Reported measurements

[experimental] SiO2 (at 589 nm, quartz, mean of highest and lowest indices): refractive index = 1.55
[experimental] Ca6Si3O11(OH)2 (P-1, at 589 nm, dellaite, least principal value): refractive index = 1.65
[experimental] BeO (at 590 nm, in the basal plane, 295.55 K): refractive index = 1.7186
[experimental] CsYbF4 (at 589 nm, Np' of crystal grains, may not be principal index, least principal value): refractive index = 1.448
[experimental] Al(OH)3 (at 589 nm, gibbsite, average over directions): refractive index = 1.57
[experimental] LiAlSiO4 (at 589 nm, high eucryptite, hexagonal, greatest principal value): refractive index = 1.524
[experimental] CaSO4 (at 589 nm, γ, in the basal plane): refractive index = 1.505
[experimental] Ag2SO4 (at 589 nm, orthorhombic, greatest principal value): refractive index = 1.7852